composition	refractive index (measured)
NaCa2Al5Si5O20(H2O)6 (at 589 nm, thomsonite, least principal value)	1.5
Be3Al2Si6O18 (at 589 nm, beryl (emerald), synthetic crystal, greatest principal value)	1.6
BaTiO3 (at 1064.2 nm, point group 4mm, in the basal plane)	2.3
Mn3AsO4(OH)4 (Pnma, at 589 nm, flinkite, middle principal value)	1.8
Ca2SiO4 (P21/c, at 589 nm, larnite, middle principal value)	1.7
YVO4 (at 589 nm, greatest principal value)	2.2
NH4Nd(SO4)2(H2O)4 (P21/c, at 589.3 nm, greatest principal value)	1.5
ZnSiAs2 (I-42d, at 1000 nm, chalcopyrite, along c)	3.4
CaF2 (polycrystal, at 500 nm)	1.4
SrF2 (n_infinity, electronic long-wavelength limit)	1.4
ZnSe (at 550 nm, cubic (-43m))	2.7
GaAs (at 826.6 nm, pseudo-optical function, no overlayer correction)	3.7
Fe1.6Mg0.4SiO4 (at 589 nm, middle principal value)	1.8
Ca4MnFe4(PO4)6(OH)4(H2O)12 (at 589 nm, zodacite, middle principal value)	1.6
FeAl2GeO5(OH)2 (P-1, at 589 nm, carboirite, greatest principal value)	1.7
PbS2O6(H2O)4 (at 492 nm, rhombohedral, along c)	1.7
ThO2 (film, at 400 nm)	1.9
Sb (at 633 nm)	2.8
Ca2Al4Si8O24(H2O)13 (R-3m, at 589 nm, chabazite, in the basal plane)	1.5
Zn (at 385 nm, along c)	0.31
SrF2 (at 2000 nm)	1.4
SiO2 (film, visible range)	1.4
AgCl (at 9000 nm, 297 K)	2
Mn2(AsO4)(OH) (at 589 nm, sarkinite, least principal value)	1.8
FeSiO3 (Pbca, at 589 nm, orthoferrosilite, least principal value)	1.8
Na2SO4 (at 589 nm, single value)	1.5
LiNbO3 (at 600 nm, rhombohedral perovskite, along c, 298 K)	2.2
As2S3 (amorphous, film, at 1550 nm, as-deposited, normal-incidence evaporation)	2.3
NaF (at 3000 nm)	1.3
Pb2Al4(CO3)4(OH)8(H2O)3 (at 589 nm, dundasite, greatest principal value)	1.8
BaPt(CN)4(H2O)4 (at 589 nm, monoclinic (a), yellow, least principal value)	1.7
ThSiO4 (I41/amd, at 589 nm, α, zircon type (thorite), grown from tungstate melt, along c)	1.9